Measured properties

C (graphite, along c, 300 K) by measurement -> thermal conductivity 0.11 W/(cm K)
Cu (99.999+% pure, recommended value, 70 K) by measurement -> thermal conductivity 6.7 W/(cm K)
Bi (194 K) by measurement -> thermal conductivity 0.119 W/(cm K)
Cr (purity at least 99.9%, 70 K) by measurement -> thermal conductivity 2.08 W/(cm K)
C (diamond, type IIb, provisional value, 373.2 K) by measurement -> thermal conductivity 10.2 W/(cm K)
CdTe (zincblende, 300 K) by measurement -> thermal conductivity 0.07 W/(cm K)
Ag (99.999+% pure, recommended value, 70 K) by measurement -> thermal conductivity 4.97 W/(cm K)
Al2O3 (ceramic, 99.5% alumina ceramic, 298 K) by measurement -> thermal conductivity 0.37 W/(cm K)
Zn (273 K) by measurement -> thermal conductivity 1.2 W/(cm K)
Au (1200 K) by measurement -> thermal conductivity 2.62 W/(cm K)
HgTe (100 K) by measurement -> thermal conductivity 0.12 W/(cm K)
ZnSO4(H2O)7 (0.25 wt% FeSO4·7H2O impurity, third cooling run, 2.81 K) by measurement -> thermal conductivity 0.79 W/(cm K)